Laboratory data

According to lab measurements, Si (single-valley density-of-states (geometric mean)) has an electron mass of 0.32 m_e.

In the laboratory, Si shows an electron mass of 1.1 m_e.

In the laboratory, GaN (P63mc, wurtzite, polaron (dressed) mass, recommended from several experiments) shows an electron mass of 0.22 m_e.

According to lab measurements, GaN0.00043As0.99957 (film, undoped epilayer, free-to-bound transitions, 30 K) has an electron mass of 0.074 m_e.

According to lab measurements, SiC (F-43m, 3C, density-of-states) has an electron mass of 0.72 m_e.

In the laboratory, Ge (longitudinal, 4 K) shows an electron mass of 1.6 m_e.

In the laboratory, Si (smallest effective mass) shows an electron mass of 0.19 m_e.

In the laboratory, CdIn2S4 shows an electron mass of 0.18 m_e.

According to lab measurements, Ge (Fd-3m, diamond, transverse, 120 K) has an electron mass of 0.082 m_e.

In the laboratory, Cd3As2 (I41/acd, 2.3e+18 carriers per cm³, cyclotron mass at Fermi level, field along [001], Dirac semimetal, in the basal plane, 4.2 to 25 K) shows an electron mass of 0.047 m_e.

In the laboratory, Si (transverse, 300 K) shows an electron mass of 0.2 m_e.

According to lab measurements, AlAs (F-43m, zinc blende, density-of-states) has an electron mass of 0.71 m_e.

In the laboratory, SnO2 (P42/mnm, rutile, polaron mass, parallel to c, along c) shows an electron mass of 0.23 m_e.

In the laboratory, GaP0.55As0.45 (2.5e+18 carriers per cm³, n-type, 300 K) shows an electron mass of 0.47 m_e.

In the laboratory, GaSb (F-43m, zincblende, 298 K) shows an electron mass of 0.04 m_e.

In the laboratory, Si (density-of-states, 300 K) shows an electron mass of 0.33 m_e.

In the laboratory, PbS (Fm-3m, rock salt, L valley, longitudinal, 4.2 K) shows an electron mass of 0.1 m_e.

According to lab measurements, InN (P63mc, wurtzite) has an electron mass of 0.05 m_e.

In the laboratory, Mg2Si0.4Sn0.6 (1.7e+20 carriers per cm³, density-of-states, from Sommerfeld coefficient, Sb-doped (y = 0.015), two converged bands) shows an electron mass of 1.5 m_e.

According to lab measurements, InAs (2.4e+17 carriers per cm³, n-type, heavily doped, at Fermi level) has an electron mass of 0.03 m_e.

According to lab measurements, In0.47Ga0.53As has an electron mass of 0.041 m_e.

In the laboratory, CdS (apparent polaron cyclotron mass, H perpendicular to c, photon energy 73.4 meV, above LO phonon, 100 to 300 K) shows an electron mass of 0.16 m_e.

In the laboratory, GaSb (F-43m, zincblende, low temperature) shows an electron mass of 0.041 m_e.

According to lab measurements, ZnS (zincblende, wurtzite, 300 K) has an electron mass of 0.28 m_e.